Laboratory data

compound & method & formation enthalpy [kcal/mol] \\
\hline
PbS3O6 (298 K) & experiment & -283 \\
Sm2O3 (298 K) & experiment & -434 \\